compound, source, optical gap [eV]
"ZnS (film, cubic, layer in ZnS/CdS bilayer, optical transmission)", measured, 3.68